Going from Li₃Ge₃Se₆ to GeSnS₃, the band gap rises from 2.08 eV to 2.23 eV.